Values from experiment

formula	unit cell (measured)
NaB5O6(OH)4(H2O)3 (sborgite)	a = 11.119 Å, b = 16.474 Å, c = 13.576 Å
Fe (Fm-3m, γ (fcc), 1189 K)	a = 3.649 Å